Ag3CuS2
Bandgap: 1.05 eV

CuCrO2
Bandgap: 3.2 eV